Laboratory data

Zr (film, 200 to 1200 nm thick) | experimental | superconducting temperature 1.3 K
Ta33.5Nb33.5Hf11Zr11Sc7.37Cr3.63 (Im-3m, bcc, arc-melted, nominal composition) | experimental | superconducting temperature 7.6 K
ZrN (Fm-3m, B1 (NaCl), maximum reported, may be off-stoichiometric) | experimental | superconducting temperature 9.8 K
SrC6 (graphite intercalation compound) | experimental | superconducting temperature 1.6 K